Values from experiment

In the laboratory, SiO2 (amorphous, at 100 Hz, 298 K) shows a static permittivity of 4. According to lab measurements, CsH3(SeO3)2 (tensor component 11, at 100 kHz, 273 K) has a static permittivity of 80. According to lab measurements, NH4H2PO4 (clamped (constant strain), in the basal plane) has a static permittivity of 55.5. According to lab measurements, Dy2O3 (film, ALD film) has a static permittivity of 8.4. In the laboratory, BaTiO3 (tetragonal, constant stress, poled, eps33, along c) shows a static permittivity of 1700. According to lab measurements, SiO2 (α-quartz, free, constant stress, along c) has a static permittivity of 4.628. In the laboratory, ThO2 (Fm-3m, fluorite, 298 K) shows a static permittivity of 17.16. In the laboratory, AgGaS2 (clamped, in the basal plane) shows a static permittivity of 10. In the laboratory, TlBr shows a static permittivity of 30.6. In the laboratory, Ca4.5Mg0.5Nb4TiO17 (ceramic, microwave frequency) shows a static permittivity of 43. According to lab measurements, Ba4Nd8.333HoTi18O54 (ceramic, at microwave frequencies) has a static permittivity of 79.3. According to lab measurements, Ag3AsS3 (proustite, clamped, at 20 MHz, in the basal plane, 298 K) has a static permittivity of 14.5. According to lab measurements, ZrO2 (film, tetragonal, as-deposited MOCVD film, 5 kHz to 1000 kHz, approximate) has a static permittivity of 19. In the laboratory, ZrO2 (film, mixed orthorhombic and monoclinic, as-deposited film on Si, at 1 MHz) shows a static permittivity of 11.6. According to lab measurements, KNO3 (at 167 kHz) has a static permittivity of 4.37. In the laboratory, Ba3La3Ti4NbO18 (ceramic, cation-deficient hexagonal perovskite, microwave frequency, sintered at 1480 C for 6 h) shows a static permittivity of 47.4. In the laboratory, Ba3CaTa2O9 (ceramic, perovskite, microwave, about 7 GHz) shows a static permittivity of 30. In the laboratory, Ba0.95Bi0.025K0.025TiO3 (ceramic, doped with 0.1 wt% Mn) shows a static permittivity of 779. According to lab measurements, LiGaO2 (clamped, Z-cut, along c) has a static permittivity of 8. In the laboratory, AlSb (298 K) shows a static permittivity of 11.22. In the laboratory, SiO2 (amorphous, vitreous silica) shows a static permittivity of 3.75. According to lab measurements, LaYbO3 (ceramic, at 7 GHz) has a static permittivity of 26. According to lab measurements, Pb0.91La0.09Zr0.65Ti0.35O3 (film, sol-gel film, PLZT 9/65/35, nominal composition) has a static permittivity of 4000. In the laboratory, PbS (Fm-3m, galena, from infrared, 77 K) shows a static permittivity of 190.